CeCo₁₂B₆ is a metal, with no band gap.

CeO₂ is known to have a band gap of 3.2 eV.

Another example is Ce₂Te₃, with a band gap of 1.2 eV.

CePt₂Sn₂ is a metal, with no band gap.